composition & method & resistivity [μΩ cm] \\
\hline
Pt (298 K) & experiment & 11 \\
Cu0.990Zn0.010 (99 wt% Cu, 100 K) & experiment & 0.67 \\
LaN (cubic) & experiment & 100 \\
Na & experiment & 5 \\
Eu (ideal, residual resistivity subtracted, 250 K) & experiment & 83 \\
Ho (hexagonal, 300 K) & experiment & 81 \\
Zn & experiment & 5.8 \\
Fe80P13C7 (amorphous) & experiment & 135 \\